compound, source, transition pressure [kbar]
"AgI (II, to halite modification III, 298 K)", lab-measured, 3
GaAs (semiconductor to metallic phase), lab-measured, 180
"Cs (Fm-3m, fcc (Cs III), to tetragonal Cs IV)", lab-measured, 43
"Ge (Fd-3m, powder, diamond cubic, to beta-Sn type tetragonal, onset on loading, water medium, 301 K)", lab-measured, 80